Values from experiment

SiC (P63mc, 6H, donor doping 3e16 cm-3, along c, 298 K) by measurement -> breakdown field 3 MV/cm
SiO2 (amorphous, film, deposited film, N2O flow 120 sccm, at 1 mA/cm2) by measurement -> breakdown field 8.2 MV/cm
AlN (ceramic, commercial sintered grade) by measurement -> breakdown field 0.14 MV/cm
GaAs (n-type, doping 1e17 cm-3) by measurement -> breakdown field 0.64 MV/cm
Ga2O3 (film, trace Zn-doped, ALD, annealed at 600 C, average) by measurement -> breakdown field 10 MV/cm
Al2O3 (ceramic, 99.5% alumina) by measurement -> breakdown field 0.26 MV/cm
CuCl (grown without flux, strained) by measurement -> breakdown field 0.0058 MV/cm
Al2O3 (ceramic, 99% Al2O3 ceramic, bulk density 3.90 g/cm3) by measurement -> breakdown field 0.15 MV/cm
BaTiO3 (amorphous, film) by measurement -> breakdown field 3.2 MV/cm
CdS (298 K) by measurement -> breakdown field 0.5 MV/cm
BeO (ceramic) by measurement -> breakdown field 0.09 MV/cm
Si (Fd-3m, diamond) by measurement -> breakdown field 0.25 MV/cm
Al2O3 (sapphire) by measurement -> breakdown field 3.3 MV/cm
LiF (d.c., 298 K) by measurement -> breakdown field 3 MV/cm
SiC (4H) by measurement -> breakdown field 2.5 MV/cm
Na2Mo2O7 (ceramic, cold sintered at 120 °C, without PEI, not fully dense) by measurement -> breakdown field 0.55 MV/cm
Al2O3 (before irradiation, 1273 K) by measurement -> breakdown field 0.01 MV/cm
Al2O3 (ceramic, 99.5% Al2O3 ceramic, 293 K) by measurement -> breakdown field 0.15 MV/cm
SiO2 (amorphous, film, CVD from SiH4+O2 at 450 C, contains H) by measurement -> breakdown field 8 MV/cm
ThO2 (ceramic, approximate value) by measurement -> breakdown field 0.053 MV/cm
PbTiO3 (film, reactively sputtered) by measurement -> breakdown field 0.6 MV/cm
Si3N4 (amorphous, film, plasma-deposited film) by measurement -> breakdown field 5 MV/cm
BaTiO3 (polycrystal, dc, 298 K) by measurement -> breakdown field 0.12 MV/cm
SiC (P63mc, 4H, donor density 3e16 cm-3, in the basal plane, 298 K) by measurement -> breakdown field 2.2 MV/cm
InP by measurement -> breakdown field 0.45 MV/cm
GaAs (doping concentration 1e17 cm-3) by measurement -> breakdown field 0.4 MV/cm
Ta2O5 (capacitor dielectric) by measurement -> breakdown field 6.2 MV/cm
BaTiO3 (ceramic, undoped, approximate, 298 K) by measurement -> breakdown field 0.08 MV/cm
La2O3 (film, reactively sputtered, 100-200 nm thick) by measurement -> breakdown field 1.9 MV/cm
NaCl (0.002 cm thick) by measurement -> breakdown field 2 MV/cm
Ge (approximate value, 298 K) by measurement -> breakdown field 0.08 MV/cm
KCl (d.c., graphite anode and cathode, mean, 293 K) by measurement -> breakdown field 0.93 MV/cm